Laboratory data

formula, source, diffusion prefactor D0 [cm²/s]
"Fe (polycrystal, α, for P, 1133 to 1173 K)", experimental, 2.9
"Li (for Li, 343 to 443 K)", experimental, 0.39
NiCr2O4 (for Fe), experimental, 0.0014
"NaAlSi3O8 (for Na, 473 to 873 K)", experimental, 2.3e-06
"Cu (Arrhenius fit to tabulated D values, for Zn, 873 to 1173 K)", experimental, 0.31
"Ti (beta, second of two exponential terms, for Ni, 1203 to 1923 K)", experimental, 2
"SrO (for Sr, 1473 to 1673 K)", experimental, 0.00045
"Cu2O (at oxygen pressure 1e-4 atm, for O, 1060 to 1309 K)", experimental, 1.69e-05